The band gap is 2.5 eV for Cs2Tl2Cl6 and 2.8 eV for CrOCl.